Reported measurements

composition & method & refractive index \\
\hline
Al2SiO4F2 (at 589 nm, topaz, least principal value) & experiment & 1.63 \\
Ca(H2PO4)2(H2O)1 (at 589 nm, least principal value) & experiment & 1.4932 \\
Pb5(VO4)3Cl (P63/m, at 589 nm, vanadinite, in the basal plane) & experiment & 2.416 \\
PbMoO4 (mean index) & experiment & 2.3 \\
FeO (at 589 nm, wuestite) & experiment & 2.3 \\
Co(NH3)6(Co(NH3)2(NO2)4)3 (least principal value) & experiment & 1.735 \\
CdGeAs2 (I-42d, chalcopyrite) & experiment & 3.58 \\
NaSi2O3(OH)3(H2O) (at 589 nm, makatite, orthorhombic) & experiment & 1.487 \\
Na3VO4(H2O)12 (at 535 nm, in the basal plane) & experiment & 1.515 \\
TeO2 (at 589.3 nm, paratellurite, along c) & experiment & 2.43 \\
CuO (amorphous, blue light) & experiment & 3.18 \\
CdTe (at 253 nm) & experiment & 2.48 \\
Pt (absorbing crystal) & experiment & 2.06 \\
KNbO3 (at 633 nm, orthorhombic, middle principal value, 295 K) & experiment & 2.2801 \\
BaAl2Si2O8(H2O) (P21, at 589 nm, cymrite, greatest principal value) & experiment & 1.621 \\
BaTiO3 (point group 4mm, along c) & experiment & 2.33 \\